Experiment gives Co2TaAl (Fm-3m, L2_1) a saturation moment per atom of 0.375 μB.
Experiments find that PuAs (Fm-3m) has a saturation moment per atom of 0.175 μB.
Experiment gives Pr0.65Sr0.33Ca0.02MnO3 (Pnma, polycrystal, orthorhombic perovskite, in fields up to 4 T, 4 K) a saturation moment per atom of 0.742 μB.
Experiments find that Au4Mn (I4/m, Ni4Mo type) has a saturation moment per atom of 0.83 μB.
Experiments find that Na5V3F14 (chiolite type) has a saturation moment per atom of 0.0882 μB.
Experiments find that CoCr2O4 (spinel) has a saturation moment per atom of 0.02 μB.
Experiments find that Pr2Co14Cr3 (77 K) has a saturation moment per atom of 0.826 μB.
Experiment gives Fe3O4 a saturation moment per atom of 0.586 μB.